Values from experiment

[experimental] K0.47Na0.53NbO3 ([001]C-poled, clamped (constant strain), along a): static permittivity = 2162
[experimental] Zr0.513Hf0.487TiO4 (ceramic, at 8.5 GHz): static permittivity = 41.1
[experimental] La2O3 (film, approximate, poorly crystallized film, no air exposure): static permittivity = 20
[experimental] KI: static permittivity = 5.2
[experimental] CaTi0.34Mg0.22Nb0.44O3 (ceramic, at microwave frequency): static permittivity = 48
[experimental] SiC (4H, 300 K): static permittivity = 9.8
[experimental] MgO (Fm-3m, rock-salt): static permittivity = 9.77
[experimental] Si3N4 (298 K): static permittivity = 7